Laboratory data

NH4NO3 (ammonia-niter, orthorhombic) | experimental | unit cell a = 4.93 Å, b = 5.44 Å, c = 5.73 Å
Mo5O14 | experimental | unit cell a = 46 Å, b = 23 Å, c = 3.937 Å